Reported measurements

[lab-measured] (XeF6)(GeF4): melting point = 135 °C
[lab-measured] K3TiCl6: melting point = 760 °C
[lab-measured] PSCl3: melting point = -35 °C
[lab-measured] K2TiO3: melting point = 806 °C
[lab-measured] PuI3 (orthorhombic): melting point = 770 °C
[lab-measured] Na2Ca2Si2O7 (approximate): melting point = 1450 °C
[lab-measured] Mg(NO3)2(H2O)2 (congruent): melting point = 130 °C
[lab-measured] Cl2O7 (solid): melting point = -92 °C
[lab-measured] Pt (hard platinum): melting point = 1760 °C
[lab-measured] VN (fcc δ): melting point = 2360 °C
[lab-measured] Fe3P (tetragonal): melting point = 1170 °C
[lab-measured] Mo4O11 (incongruent (peritectic)): melting point = 818 °C
[lab-measured] S (monoclinic γ (S III), ideal melting point, to melt of unchanged molecules): melting point = 107 °C
[lab-measured] Na2CO3(H2O)10 (incongruent (peritectic)): melting point = 33 °C
[lab-measured] CsRh(SO4)2(H2O)12 (orange crystals): melting point = 111 °C
[lab-measured] In (I4/mmm, tetragonal): melting point = 156 °C